Reported measurements

[experimental] Pb (approximate, 293 K): resistivity = 21 μΩ cm
[experimental] Ag42.5In42.5Yb15 (quasicrystal, 298 K): resistivity = 195 μΩ cm
[experimental] Mg (hcp): resistivity = 4.6 μΩ cm
[experimental] Cu0.0464Ni0.9536 (300 K): resistivity = 13 μΩ cm